Laboratory data

[lab-measured] SiC (adamantine, 298 K): thermal conductivity = 490 W/(m K)
[lab-measured] TiO2 (P42/mnm, ceramic, rutile, 400 K): thermal conductivity = 8.8 W/(m K)
[lab-measured] TaN (hexagonal): thermal conductivity = 9.6 W/(m K)
[lab-measured] Ta (interpolated between 290.2 and 373.2 K, 300 K): thermal conductivity = 54.4 W/(m K)
[lab-measured] GaAs (2e+16 carriers per cm³, n-type, carrier density at 77 K, 80 K): thermal conductivity = 270 W/(m K)
[lab-measured] LiF (typical value, depends on purity and specimen size, 0.2 K): thermal conductivity = 0.09 W/(m K)
[lab-measured] Zr (P63/mmc, hcp, commercially pure (unalloyed reactor grade and grade 702), 300 to 800 K): thermal conductivity = 22 W/(m K)
[lab-measured] Bi2Te2.25Se0.75 (n-type, doped with 0.12 wt% AgI, total): thermal conductivity = 1.18 W/(m K)